Experimental results

[experimental] Al3Cu4 (ζ2 (monoclinic)): unit cell = a = 7.07 Å, b = 4.08 Å, c = 10.02 Å
[experimental] Ca5Bi3: unit cell = a = 12.722 Å, b = 9.666 Å, c = 8.432 Å
[experimental] Ba0.9Sr0.1TiO3 (ceramic, tetragonal perovskite, 298 K): unit cell = a = 3.984 Å, c = 4.011 Å
[experimental] NH4ClO2 (P-421m, tetragonal, 297 K): unit cell = a = 6.362 Å, c = 3.823 Å
[experimental] CaFe4Sb12 (Im-3, filled skutterudite): unit cell = a = 9.162 Å
[experimental] Na2MgVF7 (orthorhombic weberite type, 298 K): unit cell = a = 7.24 Å, b = 10.3 Å, c = 7.45 Å
[experimental] LiZnAs (filled fluorite type): unit cell = a = 5.924 Å
[experimental] LiFe(WO4)2: unit cell = a = 9.26 Å, b = 11.38 Å, c = 4.91 Å
[experimental] Pb5(VO4)3Br (P63/m, powder, apatite): unit cell = a = 10.39 Å, c = 7.36 Å
[experimental] EuGaO3 (orthorhombic): unit cell = a = 5.351 Å, b = 5.528 Å, c = 7.628 Å
[experimental] Sr(In0.5U0.5)O3 (Fm-3m, (NH4)3FeF6 type): unit cell = a = 8.33 Å
[experimental] FeAs2 (orthorhombic): unit cell = a = 5.261 Å, b = 5.932 Å